Reported measurements

Measurements on Pu (polycrystal, ε, for Pu, 765 to 886 K) yield a diffusion prefactor D0 of 0.0045 cm²/s.
By experiment, one obtains for NiO (oxygen pressure 1 atm, for Fe, 1334 to 1514 K) a diffusion prefactor D0 of 6.74e-07 cm²/s.